Laboratory data

## GaAs (for Zn)
Lab-measured results
activation energy of diffusion: 57 kcal/mol

## Ti (Im-3m, β, for Ti, 1173 to 1523 K)
Lab-measured results
activation energy of diffusion: 31.2 kcal/mol

## KAl3Si3O10(OH)2 (muscovite, for Ar)
Lab-measured results
activation energy of diffusion: 90 kcal/mol

## Y2O3 (chemical diffusion, oxidation of substoichiometric oxide in air, for O)
Lab-measured results
activation energy of diffusion: 19.58 kcal/mol

## Pb (for Hg, 466 to 573 K)
Lab-measured results
activation energy of diffusion: 22.7 kcal/mol

## Cu (for Pd, 1080 to 1329 K)
Lab-measured results
activation energy of diffusion: 54.37 kcal/mol

## KCl (for Cl, 773 to 1003 K)
Lab-measured results
activation energy of diffusion: 51.9 kcal/mol

## Zr (polycrystal, β, first of two listed Arrhenius terms, for Mo, 1173 to 1908 K)
Lab-measured results
activation energy of diffusion: 35.2 kcal/mol

## Ti (polycrystal, β, second of two Arrhenius terms, for Cr, 1223 to 1873 K)
Lab-measured results
activation energy of diffusion: 61 kcal/mol

## Ag (polycrystal, for Ag, 913 to 1073 K)
Lab-measured results
activation energy of diffusion: 45.5 kcal/mol

## Mg2SiO4 (forsterite, Fe-Mg interdiffusion, for Fe, along c, 1173 to 1373 K)
Lab-measured results
activation energy of diffusion: 58.9 kcal/mol

## Ag (for Ag, 914 to 1228 K)
Lab-measured results
activation energy of diffusion: 45.9 kcal/mol

## Ag (bulk self-diffusion, for Ag)
Lab-measured results
activation energy of diffusion: 46 kcal/mol

## Al (chemical diffusion, dilute, for Na, 823 to 923 K)
Lab-measured results
activation energy of diffusion: 32 kcal/mol

## NiAl2O4 (for Fe)
Lab-measured results
activation energy of diffusion: 82 kcal/mol

## Tl (polycrystal, bcc, for Ag, 513 to 573 K)
Lab-measured results
activation energy of diffusion: 11.9 kcal/mol